Laboratory data

- YMnO3 (ceramic, approximate value, bulk): static permittivity (experimental) 30
- CdTe (F-43m, zincblende): static permittivity (experimental) 9.4
- Pb0.72La0.28Ti0.93O3 (ceramic, at 10 kHz, 298 K): static permittivity (experimental) 2000
- La6Mg4Ta2W2O24 (ceramic, A-site deficient perovskite, microwave frequency, 95% dense): static permittivity (experimental) 25.2
- PrAlO3 (at microwave frequency): static permittivity (experimental) 23.2
- ZnO (P63mc, wurtzite, clamped, along c): static permittivity (experimental) 8.45
- Ga2O3 (C2/m, β, along normal to (010), 298 K): static permittivity (experimental) 10.87
- BaTiO3 (ceramic, spark plasma sintered, annealed 1100 C, grain size 1.3 um, 6.00 g/cm3): static permittivity (experimental) 5491
- TlCl: static permittivity (experimental) 32
- Al2O3 (ceramic, at 1 MHz, 99.5% purity): static permittivity (experimental) 8.5
- P (α-white, 293 K): static permittivity (experimental) 4.1
- Ta2O5 (film, annealed solution-deposited film): static permittivity (experimental) 45.6
- VO2 (monoclinic, semiconducting phase, below the metal-semiconductor transition, along a): static permittivity (experimental) 25.9
- Er2BaCuO5 (ceramic, at 11 GHz): static permittivity (experimental) 13.5
- SrNd0.5Ta0.5O3 (ceramic, microwave frequency): static permittivity (experimental) 32
- CuI (F-43m, sphalerite): static permittivity (experimental) 6.5
- SrTiO3 (cubic perovskite, at microwave frequency): static permittivity (experimental) 304
- PbCO3 (cerussite, along b): static permittivity (experimental) 23.2
- Sr2Nb2O7 (component 33, at 1 kHz, along c, 298 K): static permittivity (experimental) 43
- Zr0.8Sn0.2TiO4 (ceramic, at 6 GHz, sol-gel derived): static permittivity (experimental) 38
- BaZn2Ti4O11 (ceramic, at microwave frequency, sintered at 1200 C): static permittivity (experimental) 30
- SrF2 (at 500 Hz-100 GHz, 300 K): static permittivity (experimental) 6.5
- BaO (cubic, at 1 MHz): static permittivity (experimental) 34
- Ta2O5 (film, LPCVD film, 10-50 nm): static permittivity (experimental) 21